Experimental results

## La2Tl
Measured results
melting point: 1260 °C

## Li2B4O7
Measured results
melting point: 917 °C

## SrSiO3 (monoclinic)
Measured results
melting point: 1580 °C

## Cr2N (hexagonal)
Measured results
melting point: 1650 °C

## CdTe (F-43m, zincblende)
Measured results
melting point: 1100 °C

## Zr (commercially pure, grade 702)
Measured results
melting point: 1840 °C

## MnPd
Measured results
melting point: 1520 °C

## Cu2HgSnSe4 (congruent)
Measured results
melting point: 712 °C

## KMgF3 (congruent)
Measured results
melting point: 1070 °C

## CoAl2O4
Measured results
melting point: 1970 °C

## Zr
Measured results
melting point: 1870 °C

## Rh
Measured results
melting point: 1970 °C